{"formula": "LiCl (from optical data, agrees with electron energy loss)", "source": "experimental", "bulk plasmon energy [eV]": 17}